Reported measurements

- SiC (at 300 nm): refractive index (experimental) 2.9
- Ge (at 488 nm): refractive index (experimental) 4.24
- Na56Si42Al38O169(H2O)24 (at 589 nm, in the basal plane): refractive index (experimental) 1.498
- KF (at 589 nm): refractive index (experimental) 1.35
- KH2PO4 (I-42d, at 589 nm, tetragonal, in the basal plane): refractive index (experimental) 1.5095
- (NH4)2Mg(SO4)2(H2O)6 (at 589 nm, boussingaulite, least principal value): refractive index (experimental) 1.472
- Ca3Fe2(SiO4)3 (Ia-3d, at 589 nm, garnet, natural demantoid with Cr): refractive index (experimental) 1.89
- MgF2 (film, at infrared wavelengths): refractive index (experimental) 1.37